The accepted value for the bandgap of K2Ag2GeSe4 is around 2.0 eV. V2GeC has no bandgap: it is a metal.